Measured properties

[measured] SiC (ceramic, 1273 K): Poisson's ratio = 0.16
[measured] CaSO4 (anhydrite): Poisson's ratio = 0.27
[measured] TaC (face centered cubic): Poisson's ratio = 0.24
[measured] Si3N4 (ceramic, β, hot-pressed with Y2O3 additive, polished, from (323) reflection): Poisson's ratio = 0.3
[measured] CaWO4: Poisson's ratio = 0.29
[measured] ZrC (cubic): Poisson's ratio = 0.19
[measured] NaCl (298 K): Poisson's ratio = 0.2
[measured] MgO: Poisson's ratio = 0.19
[measured] Y2O3 (cubic, 293 to 1273 K): Poisson's ratio = 0.3
[measured] Er (P63/mmc, hcp, 300 K): Poisson's ratio = 0.24
[measured] SiC (ceramic, ceramic of density 3.10 g/cm3, not fully dense): Poisson's ratio = 0.19
[measured] Cu (300 K): Poisson's ratio = 0.34